Experimental results

When Tl2Ba2Ca2Cu3O10 (2223, tetragonal) is measured, the unit cell is a = 3.85 Å, c = 35.66 Å.

Researchers measured (NH4)Al3(SO4)2(OH)6 (ammonioalunite) and found that its unit cell is a = 7.013 Å, c = 17.855 Å.

When BaNiF4 (BaZnF4 type) is measured, the unit cell is a = 5.799 Å, b = 14.458 Å, c = 4.153 Å.

Researchers measured Er2Ni10B5 (298 K) and found that its unit cell is a = 17.545 Å, b = 8.977 Å, c = 9.441 Å.

When Sr0.8Eu0.2Bi2Ta2O9 (ceramic, layered perovskite) is measured, the unit cell is a = 5.517 Å, b = 5.504 Å, c = 24.935 Å.

When KMgF3 (Pm-3m, cubic perovskite) is measured, the unit cell is a = 3.986 Å.

When Cu2Al6B4O17 (I4/m, average structure) is measured, the unit cell is a = 10.586 Å, c = 5.688 Å.

Researchers measured TeO2 (tellurite (brookite type)) and found that its unit cell is b = 5.5 Å, c = 5.59 Å.

Researchers measured Ba8Ga16Si30 (Pm-3n, type-I clathrate, 298 K) and found that its unit cell is a = 10.527 Å.

Researchers measured Na3CeF7 (I4/mmm, tetragonal) and found that its unit cell is a = 5.4 Å, c = 10.8 Å.

Researchers measured CrF5 (VF5 type) and found that its unit cell is a = 5.5 Å, b = 16.3 Å, c = 7.4 Å.

Researchers measured U3O8 (orthorhombic) and found that its unit cell is a = 6.702 Å.

When Ba(In0.67U0.33)O3 (Fm-3m, (NH4)3FeF6 type) is measured, the unit cell is a = 8.512 Å.

When Ni2PSn (T5, Ni2PSn type) is measured, the unit cell is c = 5.098 Å.

Researchers measured CuLi2Fe(CN)6 and found that its unit cell is a = 9.98 Å.

When LiNbO3 is measured, the unit cell is c = 13.863 Å.

Researchers measured Ru2FeSn (Heusler, 298 K) and found that its unit cell is a = 6.2 Å.

Researchers measured NaVSe2 (R-3m, type II, rhombohedral, hexagonal axes, T at or above 50 K transition) and found that its unit cell is a = 3.721 Å, c = 20.53 Å.

Researchers measured AlSb (cF8) and found that its unit cell is a = 6.09 Å.

When KMgF3 (perovskite, cubic or pseudocubic cell) is measured, the unit cell is a = 4.01 Å.

Researchers measured Al(NO3)3(H2O)9 (monoclinic) and found that its unit cell is b = 9.636 Å.

Researchers measured AgAsZn (cubic fluorite-like) and found that its unit cell is a = 5.912 Å.

Researchers measured Ti9Co2Ru18B8 (P4/mbm, 298 K) and found that its unit cell is a = 17.533 Å, c = 2.969 Å.

When Al2O3 (R-3c, α, 769 K) is measured, the unit cell is a = 4.774 Å, c = 13.036 Å.